Another example is silver(I) bromide (AgBr), with a bandgap of approximately 2.6 eV. Ag2S (monoclinic)'s bandgap is approximately 1.0 eV.